In the laboratory, SiC (P63mc, 6H, along [100]) shows a transverse speed of sound of 7.1 km/s.
According to lab measurements, KAl3Si3O10(OH)2 (muscovite, displacement along [100], along [010]) has a transverse speed of sound of 5 km/s.
In the laboratory, AlN (P63mc, wurtzite, polarised along [001], derived from elastic constants, along [100]) shows a transverse speed of sound of 6.2 km/s.
In the laboratory, CoO (293 K) shows a transverse speed of sound of 3.3 km/s.
According to lab measurements, CaMg0.88Fe0.12Si2O6 (clinopyroxene) has a transverse speed of sound of 4.4 km/s.
In the laboratory, Ba2NaNb5O15 (along a) shows a transverse speed of sound of 3.6 km/s.
According to lab measurements, CaMgSi2O6 (C2/c, diopside, Voigt-Reuss-Hill average, 298 K) has a transverse speed of sound of 4.8 km/s.
According to lab measurements, Al2SiO5 (sillimanite, Voigt average from single-crystal constants) has a transverse speed of sound of 5.4 km/s.
According to lab measurements, CaCO3 (Pnma, aragonite) has a transverse speed of sound of 3.6 km/s.
In the laboratory, SmAlO3 (perovskite, isotropic aggregate) shows a transverse speed of sound of 4.1 km/s.
According to lab measurements, KCl0.402Br0.598 (Fm-3m, rock salt, Hill average from single-crystal constants, 298 K) has a transverse speed of sound of 1.8 km/s.
In the laboratory, NiFe2O4 (Fd-3m, polycrystal, spinel) shows a transverse speed of sound of 3.7 km/s.
In the laboratory, CaCO3 (R-3c, calcite, Hill average of single-crystal stiffnesses, 298 K) shows a transverse speed of sound of 3.4 km/s.
In the laboratory, CdS (along 40° Y) shows a transverse speed of sound of 2.1 km/s.
According to lab measurements, Be has a transverse speed of sound of 8.9 km/s.
According to lab measurements, CdS (hexagonal, displacement parallel to c, in the basal plane, 300 K) has a transverse speed of sound of 1.7 km/s.